Measurements on Zn4Si2O7(OH)2(H2O) (hemimorphite, near a-b plane; along = direction cosines, along [-0.228,-0.973,0.041], 298 K) yield a longitudinal speed of sound of 6470 m/s. By experiment, one obtains for W (293 K) a longitudinal speed of sound of 5320 m/s. Measurements on Zn (polycrystal, hcp) yield a longitudinal speed of sound of 4114 m/s. By experiment, one obtains for Se (293 K) a longitudinal speed of sound of 3350 m/s. Measurements on Al yield a longitudinal speed of sound of 6427 m/s. By experiment, one obtains for (BiS)1.2(TiS2)2 (polycrystal, textured polycrystal, in the basal plane) a longitudinal speed of sound of 3662 m/s. By experiment, one obtains for NaCN (Fm-3m, cubic, NaCl type (NaCN I), along [100], 353 K) a longitudinal speed of sound of 4031 m/s. Measurements on Os (polycrystal, 293 K) yield a longitudinal speed of sound of 5750 m/s. Measurements on Mo (Im-3m, bcc, 293 K) yield a longitudinal speed of sound of 6650 m/s. By experiment, one obtains for Pb (approximate typical value, 298 K) a longitudinal speed of sound of 2200 m/s. Measurements on SiO2 (quartz, along x) yield a longitudinal speed of sound of 5740 m/s. Measurements on Cu0.7Zn0.3 (polycrystal, yellow brass) yield a longitudinal speed of sound of 4700 m/s. By experiment, one obtains for BN (F-43m, zinc blende, orientational average) a longitudinal speed of sound of 16000 m/s. By experiment, one obtains for Cs (295 K) a longitudinal speed of sound of 1090 m/s. By experiment, one obtains for LiNa5Mo9O30 (dielectric axis Z, along b) a longitudinal speed of sound of 5235 m/s. By experiment, one obtains for TiO2 (P42/mnm, rutile, average value) a longitudinal speed of sound of 9400 m/s. Measurements on LiNbO3 (R3c, along 36° rotated Y) yield a longitudinal speed of sound of 7300 m/s. Measurements on Zn4Si2O7(OH)2(H2O) (hemimorphite, near a-c plane; along = direction cosines, along [-0.092,0.027,-0.995], 298 K) yield a longitudinal speed of sound of 5859 m/s. By experiment, one obtains for TeO2 (P41212, paratellurite, from elastic constants, along [100]) a longitudinal speed of sound of 3050 m/s. By experiment, one obtains for WC a longitudinal speed of sound of 6900 m/s. By experiment, one obtains for In (from elastic constants and density, along [110]) a longitudinal speed of sound of 2740 m/s. By experiment, one obtains for Be (polycrystal, hcp) a longitudinal speed of sound of 12678 m/s. By experiment, one obtains for SiO2 (quartz) a longitudinal speed of sound of 5900 m/s. By experiment, one obtains for SiO2 (amorphous, fused silica) a longitudinal speed of sound of 5968 m/s. Measurements on Na0.5K0.5NbO3 (ceramic, poled ceramic, along poling axis, constant D (piezoelectrically stiffened), 298 K) yield a longitudinal speed of sound of 6940 m/s. Measurements on LiNbO3 (along c) yield a longitudinal speed of sound of 7320 m/s. Measurements on C (Fd-3m, diamond, along [100]) yield a longitudinal speed of sound of 17520 m/s. By experiment, one obtains for Zn4Si2O7(OH)2(H2O) (hemimorphite, near b-c plane; along = direction cosines, along [0.023,-0.870,0.493], 298 K) a longitudinal speed of sound of 5954 m/s. Measurements on Ti (293 K) yield a longitudinal speed of sound of 6130 m/s. By experiment, one obtains for H2O (ice) a longitudinal speed of sound of 3870.1 m/s. By experiment, one obtains for W (polycrystal, bcc) a longitudinal speed of sound of 5208 m/s. Measurements on SiC (ceramic, 1.8% porosity) yield a longitudinal speed of sound of 11800 m/s.